Reported measurements

Experiment gives YBa2Cu2.955Fe0.045O7 (orthorhombic, site B, relative to Fe metal at 300 K, oxygen content nominally 7, for Fe) an isomer shift of 0.2 mm/s.
Experiment gives SnO2 (relative to BaSnO3 at 295 K, for Sn, 295 K) an isomer shift of 0.01 mm/s.
Experiments find that Sb2O4 (powder, α, relative to SnO2 source; Sb(V) site, for Sb, 78 K) has an isomer shift of 0.61 mm/s.
Experiment gives Yb3Ga5O12 (garnet, relative to YbAl2, for Yb, 4.2 K) an isomer shift of 0.24 mm/s.
Experiment gives FeSiO3 (Pbca, orthoferrosilite, M1 site, relative to alpha-Fe, for Fe, 298 K) an isomer shift of 1.2 mm/s.
Experiments find that FeS2 (Pa-3, powder, pyrite, against alpha-Fe at room temperature; mineral in coal, gamma-irradiated 1800 Gy, for Fe, 90 K) has an isomer shift of 0.38 mm/s.
Experiments find that Fe0.4Si0.3Mn0.3 (powder, average over hyperfine field distribution, relative to alpha-Fe at room temperature, for Fe, 298 K) has an isomer shift of 0.19 mm/s.
Experiment gives Nb3Sn (relative to BaSnO3 source, for Sn) an isomer shift of 1.8 mm/s.
Experiments find that Fe12Sb12O32S2 (versiliaite, Fe3+, relative to metallic iron at 298 K, for Fe, 298 K) has an isomer shift of 0.25 mm/s.
Experiment gives Sb2S3 (powder, stibnite, relative to SnO2 source, for Sb, 78 K) an isomer shift of -14 mm/s.
Experiment gives I2 (129I, relative to ZnTe source, for I) an isomer shift of 0.83 mm/s.
Experiments find that FeSnF6 (relative to β-Sn, for Sn) has an isomer shift of -3.1 mm/s.
Experiment gives YCoFe3B (2c site, relative to alpha-Fe, for Fe, 78 K) an isomer shift of -0.029 mm/s.
Experiment gives Nb6Sn5 (relative to BaSnO3 source, for Sn) an isomer shift of 2 mm/s.
Experiments find that AuBr (relative to 197Au in Pt, for Au) has an isomer shift of -1.1 mm/s.
Experiments find that Ba(Sn2F5)2 (against alpha-Sn, for Sn, 80 K) has an isomer shift of 1.3 mm/s.